Reported measurements

HoMn2H2 (Fd-3m, C15) by measurement -> magnetic order antiferromagnetic
UCuP2 (tetragonal) by measurement -> magnetic order ferromagnetic
NiFe2O4 (Fd-3m, spinel, bulk) by measurement -> magnetic order ferrimagnetic
Ru2MnSb (type II fcc antiferromagnetic structure) by measurement -> magnetic order antiferromagnetic
RbCoF3 (G-type) by measurement -> magnetic order antiferromagnetic
CoTiO3 (rhombohedral) by measurement -> magnetic order antiferromagnetic
Au2Mn (helical, in low fields) by measurement -> magnetic order antiferromagnetic
Co (P63/mmc, hcp, bulk) by measurement -> magnetic order ferromagnetic
TmIr4B4 (P42/nmc, CeCo4B4 type) by measurement -> magnetic order antiferromagnetic
HoB12 by measurement -> magnetic order antiferromagnetic
Rb2Fe4Se5 (I4/m, iron-vacancy-ordered 245) by measurement -> magnetic order antiferromagnetic
GdCo12B6 (polycrystal, SrNi12B6 type) by measurement -> magnetic order ferrimagnetic
BiFeO3 (G-type with spiral spin structure) by measurement -> magnetic order antiferromagnetic
NdOs4P12 (Im-3, filled skutterudite) by measurement -> magnetic order ferromagnetic
MnTiO3 (II, high-pressure modification) by measurement -> magnetic order antiferromagnetic
GdBa2Cu3O7 (rare-earth sublattice, for Gd) by measurement -> magnetic order antiferromagnetic